{"formula": "NH4H2PO4 (at 1064 nm, along c)", "source": "experimental", "refractive index": 1.5}
{"formula": "SrTiO3 (at 5000 nm, cubic)", "source": "experimental", "refractive index": 2.1}
{"formula": "AlN (at 3.22704e+06 nm, at 92.9 GHz)", "source": "experimental", "refractive index": 2.9}
{"formula": "CaTiO3 (average over directions)", "source": "experimental", "refractive index": 2.4}
{"formula": "SeCl4 (at 589 nm, cubic)", "source": "experimental", "refractive index": 1.8}
{"formula": "MgCl2(H2O)6 (at 589 nm, bischofite, monoclinic, least principal value)", "source": "experimental", "refractive index": 1.5}
{"formula": "KH2PO4 (at 2000 nm, in air, in the basal plane)", "source": "experimental", "refractive index": 1.5}
{"formula": "Ba2NaNb5O15 (at 532 nm, middle principal value, 293 K)", "source": "experimental", "refractive index": 2.4}